## Fe (800 K)
Experimental results
thermal conductivity: 42 W/(m K)

## W (1200 K)
Experimental results
thermal conductivity: 113 W/(m K)

## Cu (1200 K)
Experimental results
thermal conductivity: 331 W/(m K)

## U (β, 973 K)
Experimental results
thermal conductivity: 40 W/(m K)

## Ag9TlTe5 (p-type, 700 K)
Experimental results
thermal conductivity: 0.22 W/(m K)

## Ba8Ga16.6Sn29.4 (I-43m, clathrate-VIII, p-type, 150 K)
Experimental results
thermal conductivity: 1 W/(m K)

## Fe (ingot iron, 273 K)
Experimental results
thermal conductivity: 75.3 W/(m K)

## TiO2 (773 K)
Experimental results
thermal conductivity: 3.6 W/(m K)

## Ni (293 K)
Experimental results
thermal conductivity: 82.9 W/(m K)

## Mg (273 to 373 K)
Experimental results
thermal conductivity: 151 W/(m K)

## Al2O3 (sapphire, along c, 300 K)
Experimental results
thermal conductivity: 47 W/(m K)

## Cu (Fm-3m, fcc, 298 K)
Experimental results
thermal conductivity: 399 W/(m K)

## Se (hexagonal, along a, 300 K)
Experimental results
thermal conductivity: 1.3 W/(m K)

## Al (highest-purity specimen, 800 K)
Experimental results
thermal conductivity: 220 W/(m K)

## FeSi2 (β, nondoped, 852 K)
Experimental results
thermal conductivity: 5.3 W/(m K)

## UO2 (293 K)
Experimental results
thermal conductivity: 8.5 W/(m K)

## InSb (3e+16 carriers per cm³, n-type, 77 K)
Experimental results
thermal conductivity: 110 W/(m K)

## Mo (200 K)
Experimental results
thermal conductivity: 143 W/(m K)

## AgGaTe2
Experimental results
thermal conductivity: 1.85 W/(m K)

## Fe (1073 K)
Experimental results
thermal conductivity: 29 W/(m K)

## Mo (99.84% pure, 273 K)
Experimental results
thermal conductivity: 137.23 W/(m K)

## Pb (near room temperature)
Experimental results
thermal conductivity: 35.3 W/(m K)

## CaF2 (fluorite, 422 K)
Experimental results
thermal conductivity: 5.97 W/(m K)

## Be (873 K)
Experimental results
thermal conductivity: 100 W/(m K)